Values from experiment

Si3N4 by measurement -> Young's modulus 303.4 GPa
Nb (polycrystal, cast niobium, 293 K) by measurement -> Young's modulus 110 GPa
Al2O3 (hexagonal, whisker, tensile modulus) by measurement -> Young's modulus 430 GPa
Al (along [100]) by measurement -> Young's modulus 62.763 GPa
Th by measurement -> Young's modulus 78.45 GPa
SiO2 (amorphous, drawn fibre, 15 um diameter, +/-20%) by measurement -> Young's modulus 79 GPa
C (diamond, indenter material) by measurement -> Young's modulus 1141 GPa
Cu (polycrystal, quasistatic, commercial heat-exchanger material, 300 K) by measurement -> Young's modulus 110 GPa
Bi (298 K) by measurement -> Young's modulus 34.32 GPa
AlN (whisker, along its axis) by measurement -> Young's modulus 335 GPa
AlN (ceramic, dense single-phase, 298 K) by measurement -> Young's modulus 352 GPa
Ti (P63/mmc, hcp, commercially pure) by measurement -> Young's modulus 102 GPa
Ir (298 K) by measurement -> Young's modulus 509.95 GPa
Al (polycrystal, wrought, electrical-conductor grade, annealed, 298 K) by measurement -> Young's modulus 68.9 GPa
CrSi2 by measurement -> Young's modulus 347 GPa
C (diamond) by measurement -> Young's modulus 1054 GPa
Al2O3 (ceramic, cutting tool ceramic, 293 K) by measurement -> Young's modulus 400 GPa
Ta by measurement -> Young's modulus 188 GPa
InSb (I, along [100], 300 K) by measurement -> Young's modulus 42.9 GPa
C (amorphous, film, diamond-like carbon, sputtered at 500 C, 200 W, on Al) by measurement -> Young's modulus 111.2 GPa
Fe (α, along [111]) by measurement -> Young's modulus 284.49 GPa
C (monolayer, graphene, free-standing, defect-free single layer, in the basal plane) by measurement -> Young's modulus 1000 GPa
Al2O3 (film, thermally grown oxide scale on FeCrAl alloy, 298 K) by measurement -> Young's modulus 380 GPa
Pd (99.5% commercial purity) by measurement -> Young's modulus 117 GPa